Values from experiment

Task: give the experimental result for HgS (cinnabar).
Answer: transverse speed of sound 1.3 km/s

Q: What transverse speed of sound has been measured for Mg58.5Cu30.5Y11 (amorphous)?
A: 2.4 km/s.

Q: What transverse speed of sound has been measured for KI (Fm-3m, rock salt, Hill average of single-crystal constants, 295 K)?
A: 1.4 km/s.

Task: give the experimental result for C (Fd-3m, diamond).
Answer: transverse speed of sound 13 km/s

Task: give the experimental result for NaF (cubic, 298 K).
Answer: transverse speed of sound 3.3 km/s

Q: What transverse speed of sound has been measured for Mn1.62Fe1.38Al2Si3O12 (Ia-3d, garnet, polarised along [1-10], along [110])?
A: 4.8 km/s.

Task: give the experimental result for Nb3Ge (300 K).
Answer: transverse speed of sound 2.9 km/s

Q: What transverse speed of sound has been measured for Rb (cubic, 0 K)?
A: 0.73 km/s.